Experimental results

formula	refractive index (measured)
Ag3AsS3 (proustite, in the basal plane)	2.76
CaFeSiO4 (Pnma, at 589 nm, kirschsteinite, greatest principal value)	1.743
Se (at 4000 nm, hexagonal, along c)	3.7
ZnSe (at 496 nm, 300 K)	2.759
Fe (at 633 nm)	2.8951
KAlSi3O8 (at 589 nm, adularia, middle principal value)	1.524
Mg2SiO4 (at 589 nm, single value for anisotropic crystal)	1.65
SbSBr (at 570 nm, along b)	3.13